compound & method & unit cell \\
\hline
CsSeH (Pm-3m, CsCl type) & experiment & a = 4.437 Å \\
ZnS (F-43m, sphalerite, contains 0.16 wt% Fe) & experiment & a = 5.423 Å \\
Ne (fcc, isotope Ne-22, extrapolated from 2.5 K to 0 K, 0 K) & experiment & a = 4.456 Å \\
KGaBr4 (R3c, β-GaBr2 type) & experiment & a = 22.161 Å, c = 8.829 Å \\
Mn2Au5 (Mn2Au5 type (mC14)) & experiment & a = 9.188 Å, b = 3.954 Å, c = 6.479 Å \\
CuPt3 (cF4) & experiment & a = 3.849 Å \\
Sn2P2S6 (phase II (monoclinic, ferroelectric), Pc setting, 298 K) & experiment & a = 6.529 Å, b = 7.485 Å, c = 11.317 Å \\
Pb2YSr2Cu3O8 (2123 structure, orthorhombic) & experiment & a = 5.4 Å, b = 5.4 Å, c = 15.7 Å \\